PbGa2S4 exhibits a bandgap of around 2.38 eV. What is the bandgap of GaV? It has none, as it is a metal.